Q: What core-level binding energy has been measured for Nd2O3 (3d3/2, relative to vacuum level, for Nd)?
A: 1012.4 eV.